Band-gap energy
- Ge2Sb2Te5: 0.5 eV
- Ca2GdSbO6: 4.7 eV